Experimental results

compound, source, density [g/cm³]
"TiO2 (I41/amd, anatase)", experimental, 4
GaF3, experimental, 4.5
"S (β (monoclinic), 298 K)", experimental, 2
TlSmTe2 (monoclinic), experimental, 7
K3Li2Nb5O15, experimental, 4.3
NaI(H2O)2, experimental, 2.5
NaF, experimental, 2.7
"Cr (bulk, 300 K)", experimental, 7.2
"CuSO4 (β, 453 K)", experimental, 3.9
"Al (fcc, 273 to 373 K)", experimental, 2.7
Al2O3 (θ), experimental, 3.7
HgBr2 (specific gravity), experimental, 5.9
"NbI5 (P21/c, monoclinic)", experimental, 5.3
KCl (300 K), experimental, 2
Gd4GeO8, experimental, 7.8
"Ag7.1Ge0.1P0.9S6 (cubic, calculated from X-ray cell)", experimental, 5.9